Experimental results

When CrK(SO4)2(H2O)12 is measured, the melting point is 89 °C.
When PbTiO3 (congruent) is measured, the melting point is 1300 °C.
Researchers measured SiO2 (β-quartz, metastable, superheated on fast heating) and found that its melting point is 1600 °C.
Researchers measured Rb9O2 and found that its melting point is 40 °C.
Researchers measured VS and found that its melting point is 1900 °C.
When Te(OH)6 (in sealed tube) is measured, the melting point is 136 °C.
When NCl3 (solid) is measured, the melting point is -40 °C.
Researchers measured GeHBr3 and found that its melting point is -24 °C.
Researchers measured Ni2V2O7 and found that its melting point is 880 °C.
Researchers measured CaSi2 and found that its melting point is 990 °C.
Researchers measured Ga (β) and found that its melting point is -16 °C.
When W0.97Re0.03 (approximate; 3 wt% Re, undoped) is measured, the melting point is 3360 °C.